Values from experiment

In the laboratory, La0.22Zr0.78O2 (film, at 1 kHz, annealed film) shows a static permittivity of 14.
In the laboratory, BaF2 (Fm-3m, fluorite) shows a static permittivity of 7.3.
According to lab measurements, Ba0.4Sr0.6TiO3 (ceramic, at 1.7 GHz) has a static permittivity of 672.
In the laboratory, Ba3Mg0.7Co0.3Ta1.4Nb0.6O9 (ceramic, microwave frequency) shows a static permittivity of 27.
In the laboratory, Bi18Ca8Nb12O65 (ceramic, at 3.7 GHz) shows a static permittivity of 59.
In the laboratory, Ca0.65Nd0.35Ti0.65Ga0.35O3 (ceramic, at microwave frequency) shows a static permittivity of 45.
According to lab measurements, SiO2 (amorphous, quartz glass, at MHz frequency) has a static permittivity of 3.9.
According to lab measurements, NiNb2O6 (at 5 to 500 kHz, along c, 298 K) has a static permittivity of 31.
In the laboratory, Al6Si2O13 (mullite) shows a static permittivity of 6.7.
In the laboratory, KTaO3 (perovskite, 298 K) shows a static permittivity of 242.
In the laboratory, NH4H2PO4 (tetragonal, free (constant stress), in the basal plane) shows a static permittivity of 56.
In the laboratory, SiO2 (amorphous, silica glass, at 1 kHz to 1 MHz) shows a static permittivity of 3.8.
According to lab measurements, Bi0.34Pb0.66Sc0.34Ti0.66O3 (film, tetragonal perovskite, 350 nm film, 298 K) has a static permittivity of 2000.
In the laboratory, Ba3Zn0.6Co0.4Nb2O9 (ceramic, microwave frequency, Qf 55000 GHz) shows a static permittivity of 38.
In the laboratory, Zr0.65Ti0.35O2 (amorphous, film, at 1 MHz) shows a static permittivity of 47.
In the laboratory, H2O (ice, at 40 to 80 Hz, 271 K) shows a static permittivity of 94.
According to lab measurements, La0.9Mg0.35Ti0.65O3 (ceramic, at 6.3 GHz) has a static permittivity of 33.
In the laboratory, CaSO4(H2O)2 (along x1, 298 K) shows a static permittivity of 5.1.
According to lab measurements, NiWO4 (eps11, at 5-500 kHz, 298 K) has a static permittivity of 17.
According to lab measurements, NH4H2PO4 (along c) has a static permittivity of 14.
In the laboratory, Al2O3 (sapphire, at 6-20 GHz, along c, 297 K) shows a static permittivity of 12.
In the laboratory, Ta2O5 (α, at 1 kHz, along c, 77 K) shows a static permittivity of 65.
In the laboratory, BaTiO3 (tetragonal, constant stress, [111]-poled multidomain, 40 um domains, along [111], 298 K) shows a static permittivity of 2180.
According to lab measurements, Si3N4 (amorphous, film, RF sputtered film) has a static permittivity of 6.8.
In the laboratory, GaP (low temperature) shows a static permittivity of 11.
In the laboratory, KNO3 (niter) shows a static permittivity of 5.
According to lab measurements, Zn2Te3O8 (ceramic, at 4.9 GHz) has a static permittivity of 16.
According to lab measurements, GaAs (semi-insulating) has a static permittivity of 13.
In the laboratory, MgO (77 K) shows a static permittivity of 9.6.
In the laboratory, BP (cubic, 298 K) shows a static permittivity of 11.
In the laboratory, Zr0.91Sn0.09TiO4 (ceramic, ordered (low-temperature form), at 9.65 GHz, 94% dense, slow cooled, cation-ordered) shows a static permittivity of 36.
In the laboratory, Si (at 10 GHz, high resistivity) shows a static permittivity of 12.